Reported measurements

Experiment gives Ag (cubic, adiabatic, 298 K) an elastic constant C44 of 46 GPa.

Experiment gives C (Fd-3m, diamond, 300.7 K) an elastic constant C44 of 578.1 GPa.

Experiments find that Si (Fd-3m, cubic diamond, 298 K) has an elastic constant C44 of 79.6 GPa.

Experiments find that CaB2Si2O8 (danburite, 298 K) has an elastic constant C44 of 64 GPa.

Experiment gives ZnS (hexagonal, constant electric field, 298 K) an elastic constant C44 of 28.9 GPa.

Experiments find that CsBr (adiabatic, 298 K) has an elastic constant C44 of 7.6 GPa.

Experiments find that N2 (α, 15 K) has an elastic constant C44 of 1.35 GPa.

Experiment gives HgTe an elastic constant C44 of 22.2 GPa.

Experiment gives Re (P63/mmc, hcp) an elastic constant C44 of 163 GPa.

Experiment gives AgBr (bromyrite, 673 K) an elastic constant C44 of 5.5 GPa.

Experiments find that Cu (298 K) has an elastic constant C44 of 75.7 GPa.

Experiment gives KC24 (stage 2) an elastic constant C44 of 0.89 GPa.